- LiAlSi2O6 (spodumene, natural mineral, specific gravity): density (experimental) 3.2 g/cm³
- Rb3BAs2 (monoclinic, calculated from X-ray cell): density (experimental) 3.3 g/cm³
- Pu (C2/m, β, monoclinic, I2/m cell setting, 463 K): density (experimental) 18 g/cm³
- KFeSi2O6 (Fe-leucite, pseudo-isometric): density (experimental) 2.6 g/cm³